Reported measurements

Experiments find that Sc2O3 has a formation enthalpy of -1910.6 kJ/mol. Experiment gives SrO2 (tetragonal) a formation enthalpy of -637 kJ/mol. Experiment gives Ti3O5 (α, 298 K) a formation enthalpy of -2460.5 kJ/mol. Experiment gives DyCl3 a formation enthalpy of -1007 kJ/mol. Experiment gives CaTiSiO5 (sphene, 298.15 K) a formation enthalpy of -2603 kJ/mol. Experiment gives CF1.125 (graphite fluoride (CF)n, 298 K) a formation enthalpy of -195.73 kJ/mol. Experiment gives Fe2SiO4 (Pnma, fayalite, 298 K) a formation enthalpy of -1471.1 kJ/mol. Experiment gives PCl5 (tetragonal, 298 K) a formation enthalpy of -445 kJ/mol. Experiment gives Zr(SeO3)2 (298.15 K) a formation enthalpy of -1609.5 kJ/mol. Experiment gives InP (cubic, 298 K) a formation enthalpy of -75.3 kJ/mol. Experiments find that ZnS (298.16 K) has a formation enthalpy of -202.9 kJ/mol. Experiment gives CdO (298 K) a formation enthalpy of -256 kJ/mol. Experiments find that MnCO3 (R-3c, rhodochrosite, 298.15 K) has a formation enthalpy of -888.6 kJ/mol. Experiment gives Ba2MgPuO6 (298.15 K) a formation enthalpy of -2995.8 kJ/mol. Experiments find that CrCl3(H2O)6 ([Cr(H2O)4Cl2]Cl.2H2O, 298 K) has a formation enthalpy of -2430 kJ/mol. Experiment gives SiC a formation enthalpy of -80 kJ/mol. Experiments find that AgI (ZnS type) has a formation enthalpy of -61.9 kJ/mol. Experiments find that FeF3 (R-3c, D0_12, 298 K) has a formation enthalpy of -1041.8 kJ/mol. Experiment gives Fe3O4 (298 K) a formation enthalpy of -1121 kJ/mol. Experiments find that AgP2 (298.15 K) has a formation enthalpy of -43.3 kJ/mol. Experiments find that Tl6SCl4 (298 K) has a formation enthalpy of -928.1 kJ/mol. Experiments find that TiN0.86 (298 K) has a formation enthalpy of -290 kJ/mol. Experiments find that Co2Si (298 K) has a formation enthalpy of -115 kJ/mol. Experiment gives V3O5 (298 K) a formation enthalpy of -1933 kJ/mol.